Laboratory data

[measured] Y2Rh3Si5 (U2Co3Si5 type, oI40): superconducting temperature = 2.7 K
[measured] La1.90Sr0.10Cu0.99Mn0.01O4 (approximate diamagnetic onset, gradual transition): superconducting temperature = 18 K
[measured] SN (polymeric (SN)x, approximate value): superconducting temperature = 0.3 K
[measured] Pt0.02U0.98 (β): superconducting temperature = 0.87 K
[measured] Nb3Ge (Pm-3n, A15): superconducting temperature = 23.5 K
[measured] Cu0.15In0.85 (film): superconducting temperature = 3.75 K
[measured] Br2Mo6S6 (Chevrel (PbMo6S8 type)): superconducting temperature = 13.8 K
[measured] Hg (solid, first of two listed values): superconducting temperature = 4.15 K
[measured] TlBa1.9(Ca0.95Tl0.05)2Cu3O9 (P4/mmm, Tl-1223): superconducting temperature = 110 K
[measured] Tl0.5Pb0.5Sr2CaCu2O7 (ceramic, 1212, sintered): superconducting temperature = 85 K
[measured] Ca3Rh4Ge13 (Pm-3n, cP40): superconducting temperature = 2.1 K
[measured] Ti0.9995Fe0.0005 (α (hcp), onset of transition, annealed equilibrium alpha phase): superconducting temperature = 0.44 K